Reported measurements

By experiment, one obtains for KI (approximate intrinsic photoelectric threshold) an ionisation energy of 7 eV.

By experiment, one obtains for WSe2 (p-type, exfoliated bulk crystal) an ionisation energy of 5.8 eV.

By experiment, one obtains for Ar (solid) an ionisation energy of 14 eV.

By experiment, one obtains for CsBr an ionisation energy of 7.3 eV.

Measurements on Ge ((111) face, cleaved surface, cube-law extrapolated threshold) yield an ionisation energy of 4.8 eV.

By experiment, one obtains for SnO2 (valence band maximum relative to vacuum) an ionisation energy of 7.9 eV.

Measurements on C (Fd-3m, diamond, photoelectric threshold, 298 K) yield an ionisation energy of 6 eV.

By experiment, one obtains for Xe (solid) an ionisation energy of 9.8 eV.

By experiment, one obtains for EuO (Fm-3m, photothreshold) an ionisation energy of 3.6 eV.

Measurements on GaAs ((100) face, 298 K) yield an ionisation energy of 5.4 eV.

By experiment, one obtains for ZnSe (photothreshold) an ionisation energy of 6.8 eV.